Forbidden gap
- Bi3TiNbO9: 3.1 eV
- CsOs2O6: 0 eV